{"formula": "Al2O3 (film, atomic layer epitaxy, self-healing breakdown)", "source": "measured", "breakdown field [MV/cm]": 8}
{"formula": "BeO (ceramic, 99% purity ceramic)", "source": "measured", "breakdown field [MV/cm]": 0.14}
{"formula": "SiO2 (amorphous, film, approximate, dielectric breakdown, film on SiC)", "source": "measured", "breakdown field [MV/cm]": 10}
{"formula": "Al2O3 (ceramic, 99.5% Al2O3 ceramic, 293 K)", "source": "measured", "breakdown field [MV/cm]": 0.15}
{"formula": "BaTiO3 (polycrystal, 0.2 mm thick)", "source": "measured", "breakdown field [MV/cm]": 0.12}
{"formula": "Bi0.5Pb0.5Ni0.25Ti0.75O3 (film, 400 nm film on Pt/Si)", "source": "measured", "breakdown field [MV/cm]": 2.25}
{"formula": "KAl2(AlSi3O10)(OH)2 (muscovite, 0.025 mm thick sheet)", "source": "measured", "breakdown field [MV/cm]": 1.6}
{"formula": "SiO2 (amorphous, film, deposited from Si(OC2H5)4 at 700 C)", "source": "measured", "breakdown field [MV/cm]": 10}
{"formula": "BeO (ceramic, commercial substrate, 50 Hz)", "source": "measured", "breakdown field [MV/cm]": 0.1}
{"formula": "SiO2 (amorphous, dc, fused quartz 0.005 cm thick, 213 K)", "source": "measured", "breakdown field [MV/cm]": 7}
{"formula": "Si (300 K)", "source": "measured", "breakdown field [MV/cm]": 0.3}
{"formula": "SiO2 (amorphous, film, intrinsic breakdown, ordinary thickness, approximate)", "source": "measured", "breakdown field [MV/cm]": 10}